Measured properties

Experiment gives Bi (α, for Bi-Bi) a bond length of 3.07 Å.
Experiments find that LiCu2Sn (P63/mmc, powder, ReB3-type superstructure, for Cu-Sn) has a bond length of 2.54 Å.
Experiment gives CaO (Fm-3m, NaCl type, bulk (100) interlayer spacing, for Ca-O) a bond length of 2.406 Å.
Experiments find that Sb (rhombohedral, shorter of two distances, listed as at melting point, for Sb-Sb) has a bond length of 2.91 Å.
Experiments find that BeTe (F-43m, sphalerite (B3), for Be-Te) has a bond length of 2.436 Å.
Experiment gives Cs3CoBr5 (for Co-Br) a bond length of 2.391 Å.
Experiments find that SbCl5 (equatorial bonds, solid state, for Sb-Cl) has a bond length of 2.29 Å.
Experiments find that Ca(H2AsO4)2 (As-OH bond, for As-O) has a bond length of 1.723 Å.
Experiment gives Mg2SiO4 (β (wadsleyite), average, Mg1 site, for Mg-O) a bond length of 2.069 Å.
Experiment gives MgS (Fm-3m, rock salt, for Mg-S, 298 K) a bond length of 2.595 Å.
Experiment gives ZrB2 (P6/mmm, C32, for B-B) a bond length of 1.83 Å.
Experiment gives NH4CuSO3 (R-3m, hexagonal, for Cu-S) a bond length of 2.147 Å.